Reported measurements

## Sm0.58Y0.42S (Fm-3m, NaCl type, along [111])
Lab-measured results
shear modulus: 58.18 GPa

## Cu (polycrystal, 200 nm grains, severely plastically deformed, fully dense)
Lab-measured results
shear modulus: 42 GPa

## SiO2 (coesite, Voigt-Reuss-Hill average, 298 K)
Lab-measured results
shear modulus: 61.6 GPa

## FeSiO3 (ferrosilite, Voigt-Reuss-Hill average, 298 K)
Lab-measured results
shear modulus: 52 GPa

## ZrSiO4 (I41/amd, zircon, isotropic average, nonmetamict, 298 K)
Lab-measured results
shear modulus: 109 GPa

## GeS2 (amorphous, glass, listed for glass transition range)
Lab-measured results
shear modulus: 6.06 GPa

## ZnO (polycrystal, 298 K)
Lab-measured results
shear modulus: 46 GPa

## Mo (polycrystal, 298 K)
Lab-measured results
shear modulus: 119.64 GPa

## Ru (average of experimental values, 298 K)
Lab-measured results
shear modulus: 186.26 GPa

## SiC (ceramic, ceramic of density 3.12 g/cm3)
Lab-measured results
shear modulus: 187 GPa

## MnO (Fm-3m, rock salt, Hill average of single-crystal constants, 303 K)
Lab-measured results
shear modulus: 68.9 GPa

## MgSiO3 (Pnma, perovskite (GdFeO3 type), Hill average)
Lab-measured results
shear modulus: 184.2 GPa

## Al
Lab-measured results
shear modulus: 24.5 GPa

## Al (fcc)
Lab-measured results
shear modulus: 27 GPa

## Fe2O3 (R-3c, α-alumina structure, dislocation shear modulus from single-crystal stiffnesses, not isotropic average, 300 K)
Lab-measured results
shear modulus: 88.2 GPa

## MgSiO3 (akimotoite)
Lab-measured results
shear modulus: 132 GPa